{"formula": "GaAs (acceptor, ground state 1S3/2, low temperature, epitaxial layers, for Cd)", "source": "measured", "defect level above the valence band [meV]": 34.7}
{"formula": "SiC (acceptor, approximate activation energy, for Al)", "source": "measured", "defect level above the valence band [meV]": 220}
{"formula": "GaN (film, acceptor, apparent activation energy, p-type, for Mg)", "source": "measured", "defect level above the valence band [meV]": 130}
{"formula": "GaSb (doubly ionizable acceptor, second ionization state, for native lattice defect, 2 K)", "source": "measured", "defect level above the valence band [meV]": 102}
{"formula": "SiC (6H, shallow acceptor, for Ga)", "source": "measured", "defect level above the valence band [meV]": 300}
{"formula": "SiC (P63mc, 6H, acceptor, k1 site, for B)", "source": "measured", "defect level above the valence band [meV]": 400}
{"formula": "ZnO (film, shallow acceptor, N-doped p-type film grown by MOCVD, for V_O-N_Zn-H complex)", "source": "measured", "defect level above the valence band [meV]": 130}
{"formula": "SiC (P63mc, 6H, acceptor, hexagonal site, for Al)", "source": "measured", "defect level above the valence band [meV]": 239}
{"formula": "GaP (acceptor, for Cu)", "source": "measured", "defect level above the valence band [meV]": 650}
{"formula": "SiC (P63mc, 4H, acceptor, shallowest site, for Al)", "source": "measured", "defect level above the valence band [meV]": 200}
{"formula": "Ga2O3 (β, acceptor, for H)", "source": "measured", "defect level above the valence band [meV]": 42}
{"formula": "GaAs (deep level, one of three listed, for Cu)", "source": "measured", "defect level above the valence band [meV]": 140}